[experimental] V (Im-3m, bcc): vacancy formation energy = 2.2 eV
[experimental] NiAl: vacancy formation energy = 1.05 eV